Values from experiment

In the laboratory, Na (self-diffusion, for Na, 370.2 K) shows a diffusion coefficient of 1.86e-07 cm²/s. In the laboratory, Fe (α, for N, 293 K) shows a diffusion coefficient of 8.8e-17 cm²/s. In the laboratory, Cu2O (Cu2-xO at 0.85 of melting temperature, for O, 1288 K) shows a diffusion coefficient of 1.8e-09 cm²/s. In the laboratory, Si (fast component, erfc fit, plasma deuteration at 250 C for 30 min, for D, 523 K) shows a diffusion coefficient of 7.2e-11 cm²/s. In the laboratory, La0.8Sr0.2CoO3 (perovskite, tracer D*, oxygen content 3+delta, for O, 973 K) shows a diffusion coefficient of 3e-10 cm²/s. According to lab measurements, Ni0.667Fe2.333O4 (spinel, self-diffusion, in air, for Ni, 1593 K) has a diffusion coefficient of 2.9e-09 cm²/s. According to lab measurements, Ag0.636Au0.364 (partial (intrinsic) chemical diffusion coefficient, for Ag, 1213 K) has a diffusion coefficient of 7.3e-09 cm²/s. In the laboratory, LaNi4.27Sn0.24 (electrochemical, for H) shows a diffusion coefficient of 6.75e-11 cm²/s. According to lab measurements, CdTe (approximate, for P, 1173 K) has a diffusion coefficient of 1.2e-10 cm²/s. According to lab measurements, Si (for P, 1473 K) has a diffusion coefficient of 2.4e-12 cm²/s. In the laboratory, Nb0.90W0.10 (polycrystal, for Zr, 2680 K) shows a diffusion coefficient of 2.42e-08 cm²/s. In the laboratory, SrTiO3 (chemical diffusion coefficient of oxygen vacancies, nominally undoped, acceptors 1.1e18 cm-3, for O, 1023 K) shows a diffusion coefficient of 7e-05 cm²/s. According to lab measurements, Ag (for O, 1123 K) has a diffusion coefficient of 2.3e-05 cm²/s. In the laboratory, NaCl (for Na, 973 K) shows a diffusion coefficient of 5e-09 cm²/s. In the laboratory, Si (for Cd, 1429 K) shows a diffusion coefficient of 4e-13 cm²/s. In the laboratory, Ge (for Ga, 1123 K) shows a diffusion coefficient of 3.5e-13 cm²/s. In the laboratory, Fe (Im-3m, ferrite (α, bcc), derived from literature diffusion measurements, for C, 923 K) shows a diffusion coefficient of 4.5e-07 cm²/s. In the laboratory, GaAs (for Be, 1073 K) shows a diffusion coefficient of 1e-15 cm²/s. According to lab measurements, GdBaCo2O5 (orthorhombic double perovskite, tracer diffusion D*, oxygen excess delta unspecified (GdBaCo2O5+delta), for O, 848 K) has a diffusion coefficient of 4.8e-10 cm²/s. In the laboratory, CoO (chemical diffusion coefficient, Cr-doped x=3.86e-3, in air, for Co, 1573 K) shows a diffusion coefficient of 9.96e-06 cm²/s. In the laboratory, Zn18.1Cd4.4Ag77.5 (ternary interdiffusion, main coefficient, Ag as solvent, solvent-fixed frame, for Cd, 873 K) shows a diffusion coefficient of 2.1e-10 cm²/s. According to lab measurements, Si (enhanced, within heavily arsenic-doped layer, N2 + 0.5% O2 anneal, for P, 1173 K) has a diffusion coefficient of 5e-14 cm²/s. In the laboratory, Ce0.7Gd0.3O1.85 (for O, 1224 K) shows a diffusion coefficient of 4.5e-07 cm²/s. According to lab measurements, BN (P63/mmc, hexagonal, approximate, MOCVD quasi-bulk wafer, for O, along c, 1723 K) has a diffusion coefficient of 2e-13 cm²/s.